## NaBr (Fm-3m, NaCl structure, isothermal, dB_T/dP, 298 K)
Experimental results
pressure derivative of the bulk modulus: 5.4

## Ti (α)
Experimental results
pressure derivative of the bulk modulus: 4.4

## Al (derived from measured second- and third-order elastic constants)
Experimental results
pressure derivative of the bulk modulus: 4.2

## SrO (powder, isothermal)
Experimental results
pressure derivative of the bulk modulus: 4.4

## Mg2SiO4 (Pnma, forsterite, adiabatic modulus, 298 K)
Experimental results
pressure derivative of the bulk modulus: 4.4

## MgO (periclase, isothermal, from compression curve derived from ultrasonic data, 300 K)
Experimental results
pressure derivative of the bulk modulus: 4.1

## AgBr (Fm-3m, rock salt, adiabatic modulus, isothermal pressure derivative, 300 K)
Experimental results
pressure derivative of the bulk modulus: 7

## Mn3Al2Si3O12 (powder, spessartine)
Experimental results
pressure derivative of the bulk modulus: 7.4

## CaO (Fm-3m, B1, from high-pressure experiments)
Experimental results
pressure derivative of the bulk modulus: 4.8

## PbBi2S4 (galenobismutite, third-order Birch-Murnaghan fit to 20.9 GPa)
Experimental results
pressure derivative of the bulk modulus: 5

## Mg2SiO4 (polycrystal, beta phase (β), adiabatic, linear fit to about 12 GPa, 298 K)
Experimental results
pressure derivative of the bulk modulus: 4.2

## CaSiO3 (perovskite)
Experimental results
pressure derivative of the bulk modulus: 3.9

## Ca(OH)2 (powder, portlandite)
Experimental results
pressure derivative of the bulk modulus: 5.2

## LaCO3F (bastnäsite, third-order Birch-Murnaghan fit to 11.3 GPa, 298 K)
Experimental results
pressure derivative of the bulk modulus: 5.6

## AlAs (F-43m, zincblende)
Experimental results
pressure derivative of the bulk modulus: 5

## FeO (cubic, adiabatic, linear fit below 4.7 GPa, nonstoichiometric wüstite)
Experimental results
pressure derivative of the bulk modulus: 6.1

## Au (Fm-3m, polycrystal, fcc)
Experimental results
pressure derivative of the bulk modulus: 6.3

## TlCdF3 (Pm-3m, cubic perovskite, adiabatic modulus, isothermal pressure derivative, 298 K)
Experimental results
pressure derivative of the bulk modulus: 7.6

## SnTe
Experimental results
pressure derivative of the bulk modulus: 5.7

## C60 (fcc, 336 K)
Experimental results
pressure derivative of the bulk modulus: 22

## MgO (Fm-3m, rocksalt, adiabatic)
Experimental results
pressure derivative of the bulk modulus: 3.9

## Pt (Fm-3m, isothermal)
Experimental results
pressure derivative of the bulk modulus: 5.2

## He (solid)
Experimental results
pressure derivative of the bulk modulus: 9.2

## CaS (oldhamite)
Experimental results
pressure derivative of the bulk modulus: 4.9

## Co2SiO4 (Fd-3m, γ (spinel), fitted together with K0, 298 K)
Experimental results
pressure derivative of the bulk modulus: 3.1

## UO2 (isothermal, 298 K)
Experimental results
pressure derivative of the bulk modulus: 7

## EuMnO3 (Pnma, powder, orthorhombic distorted perovskite, Birch-Murnaghan fit to 54.4 GPa, 298 K)
Experimental results
pressure derivative of the bulk modulus: 3.7

## Pu (P21/m, alpha, isothermal, from fit to compression data up to 21 GPa, 298 K)
Experimental results
pressure derivative of the bulk modulus: 11

## Ge
Experimental results
pressure derivative of the bulk modulus: 4.5

## Ag (isothermal)
Experimental results
pressure derivative of the bulk modulus: 5.2

## KF (6-coordinated)
Experimental results
pressure derivative of the bulk modulus: 5.4

## Zr
Experimental results
pressure derivative of the bulk modulus: 2